Experimental results

According to lab measurements, BiFeO3 (R3c, rhombohedral perovskite, for Bi-O) has a bond length of 2.271 Å.
In the laboratory, CdTe (P63mc, wurtzite, average over the four bonds, for Cd-Te) shows a bond length of 2.802 Å.
In the laboratory, SnAsF7 (R32, for Sn-F) shows a bond length of 2.1 Å.
According to lab measurements, VBr2 (CdI2 type, for V-Br) has a bond length of 2.67 Å.
In the laboratory, Na2AuBi (orthorhombic Na2AuBi type, for Au-Bi) shows a bond length of 2.752 Å.
In the laboratory, KAlSi3O8 (low microcline, mean over T1O tetrahedron, Pontiskalk, for Al-O) shows a bond length of 1.735 Å.
In the laboratory, Pa (α, tI2, for Pa-Pa, 298 K) shows a bond length of 3.214 Å.
According to lab measurements, MnP4 (triclinic 6-layer (6L), metal-metal pair distance, one of two kinds, for Mn-Mn) has a bond length of 2.963 Å.
In the laboratory, MgB4O5(OH)4(H2O)7 (P-1, hungchaoite, mean, tetrahedral B, for B-O) shows a bond length of 1.48 Å.
In the laboratory, Ca(H2PO2)2 (C2/c, shortest of three Ca-O distances, for Ca-O) shows a bond length of 2.31 Å.
In the laboratory, Cu(NH3)4S2O6 (for Cu-N) shows a bond length of 2.05 Å.
According to lab measurements, Pb (for Pb-Pb) has a bond length of 3.499 Å.